Reported measurements

According to lab measurements, Mn2SiO4 (Pnma, olivine, isothermal, Hill average of single-crystal constants, 298 K) has a bulk modulus of 127.88 GPa.